When Si (double donor, second level, annealed 7.5 h, 1e15 cm-3 thermal donors, for oxygen thermal donor) is measured, the defect level below the conduction band is 120 meV.
When Si (donor, substitutional, ground state, for P) is measured, the defect level below the conduction band is 45.5 meV.
When CdS (donor, for I) is measured, the defect level below the conduction band is 32.1 meV.
Researchers measured GaP (deep donor, P site, for O) and found that its defect level below the conduction band is 898 meV.
Researchers measured ZnO (shallow donor, muonium as hydrogen analogue, for H) and found that its defect level below the conduction band is 60 meV.
When Si (double acceptor, -/2- level, substitutional, assuming temperature-independent capture cross section, for Cd) is measured, the defect level below the conduction band is 430 meV.
When GaAs (shallow donor, 1S-2P energy plus calculated 2P binding, for Ge) is measured, the defect level below the conduction band is 5.882 meV.
When SiC (P63mc, 6H, vanadium acceptor, k1 site, tentative assignment, for V, 150 to 320 K) is measured, the defect level below the conduction band is 840 meV.
When SiC (P63mc, 4H, donor, cubic site, for P) is measured, the defect level below the conduction band is 93 meV.
When CdTe (donor, Cd site, tentative identification, extrapolated from excited-state shifts, for Ga) is measured, the defect level below the conduction band is 13.88 meV.
Researchers measured GaAs (film, donor, n-type epitaxial layer, Sn 5x10^15 cm-3, about 5% compensation, thermal activation energy, for Sn, 6 to 11 K) and found that its defect level below the conduction band is 5.8 meV.
Researchers measured GaAs (shallow donor, 1s ground state, for Sn) and found that its defect level below the conduction band is 5.87 meV.
When GaAs (donor, for Sn) is measured, the defect level below the conduction band is 6 meV.
When Si (donor, for Au) is measured, the defect level below the conduction band is 774 meV.
Researchers measured Si (double donor, singly ionized state (+/2+), ground state, for oxygen thermal donor TDD2) and found that its defect level below the conduction band is 149.7 meV.
Researchers measured ZnSe (donor, cation site, for In) and found that its defect level below the conduction band is 29 meV.
When GaP (second electron bound at metastable centred O-, P site, for O) is measured, the defect level below the conduction band is 570 meV.
When AgBr (shallow electron trap, thermal depth, for [Fe(CN)6]4- complex) is measured, the defect level below the conduction band is 21 meV.
Researchers measured GaP (donor, O on P site, low temperature, for O) and found that its defect level below the conduction band is 898.7 meV.
When GaN (donor, group-III site, activation energy at donor concentration 3e17 cm-3, for Si) is measured, the defect level below the conduction band is 17 meV.
Researchers measured GaP (F-43m, zincblende, donor, P site, for O) and found that its defect level below the conduction band is 895.5 meV.
Researchers measured Ge (donor, ground 1s(A1) state, for As) and found that its defect level below the conduction band is 14.17 meV.
When GaAs (donor, for Te) is measured, the defect level below the conduction band is 5.892 meV.
When Si (donor, 1s(A1) ground state, for P) is measured, the defect level below the conduction band is 45 meV.
When GaN (donor, ion-implanted, for Te) is measured, the defect level below the conduction band is 50 meV.
Researchers measured GaP (F-43m, zincblende, donor, P site, for Te) and found that its defect level below the conduction band is 89.8 meV.
When GaAs (shallow donor, 1S-2P energy plus calculated 2P binding energy, for Ge, 4.2 K) is measured, the defect level below the conduction band is 5.882 meV.
Researchers measured SiC (P63mc, 6H, donor, for N) and found that its defect level below the conduction band is 150 meV.
Researchers measured GaP (donor, for Se) and found that its defect level below the conduction band is 102.6 meV.
Researchers measured Si (donor, activation energy in Czochralski Si annealed at 460 C, for P) and found that its defect level below the conduction band is 44 meV.
When Ge (donor, ground state A1, for P) is measured, the defect level below the conduction band is 12.76 meV.
Researchers measured GaAs (donor, As site, for S) and found that its defect level below the conduction band is 5.87 meV.